GaP (at 540 nm, cubic -43m) | measured | refractive index 3.4595
Ca2SiO4 (P21/c, at 589 nm, β (larnite), monoclinic, least principal value) | measured | refractive index 1.717
Mn2SiO4 (at 589 nm, tephroite, middle principal value) | measured | refractive index 1.81
AlSO4(OH)(H2O)5 (at 589 nm, jurbanite, middle principal value) | measured | refractive index 1.473